Reported measurements

Measurements on GaN (film, acceptor, optical binding energy, approximate, for Mg, 60 K) yield a defect level above the valence band of 230 meV.
Measurements on Ge (acceptor complex, ionization energy, A1 line set of split ground state, for Be-H complex) yield a defect level above the valence band of 11 meV.
By experiment, one obtains for GaAs (acceptor, ground state, for Zn) a defect level above the valence band of 31 meV.
By experiment, one obtains for SiC (6H, acceptor, approximate value, for Al) a defect level above the valence band of 200 meV.
By experiment, one obtains for InP (acceptor, for Mn) a defect level above the valence band of 230 meV.
By experiment, one obtains for SiC (F-43m, 3C, acceptor, for B, 4 K) a defect level above the valence band of 735 meV.
Measurements on GaAs (shallow acceptor, for Ge, 5 K) yield a defect level above the valence band of 40 meV.
By experiment, one obtains for GaAs (acceptor, very dilute Mn limit, for Mn) a defect level above the valence band of 110 meV.
Measurements on GaAs (acceptor, on As site, for Sn) yield a defect level above the valence band of 167 meV.
By experiment, one obtains for Al0.85Ga0.15As (acceptor, approximate, from donor-acceptor pair band, for Mg, 4.2 K) a defect level above the valence band of 35 meV.
By experiment, one obtains for CuInSe2 (acceptor, Cu-rich material, for In vacancy) a defect level above the valence band of 85 meV.
By experiment, one obtains for CdTe (substitutional acceptor, for Ag) a defect level above the valence band of 108 meV.